Reported measurements

Cu6Tl2SbS4 (chalcothallite) | experimental | density 6.6 g/cm³
FeCO3 (R-3c, siderite) | experimental | density 3.937 g/cm³
CaMoO4 (tetragonal, 298 K) | experimental | density 4.35 g/cm³
H2O (ice, pure ice, 263 K) | experimental | density 0.9187 g/cm³
Y3Al5O12 | experimental | density 4.57 g/cm³
CaTiSiO5 (sphene) | experimental | density 3.53 g/cm³
FeOF (P42/mnm, rutile, X-ray density) | experimental | density 4.56 g/cm³
Zn (rounded value, 298 K) | experimental | density 7.1 g/cm³
P (red phosphorus, type V, prepared at 570 C for 715 h) | experimental | density 2.33 g/cm³
CdGa2Te4 (I-4, defect chalcopyrite, 298 K) | experimental | density 5.63 g/cm³
LaS | experimental | density 5.61 g/cm³
CaMg(UO2)(CO3)3(H2O)12 (P21/m, swartzite) | experimental | density 2.3 g/cm³